By experiment, one obtains for V2GaC (211 MAX phase, theoretical density from lattice parameters) a density of 6.39 g/cm³.